Measured properties

According to lab measurements, LiF (Fm-3m, NaCl type) has a Debye temperature of 449 °C.